Measured properties

Experiment gives AgI (β, for Ag) a Frenkel pair formation energy of 67 kJ/mol.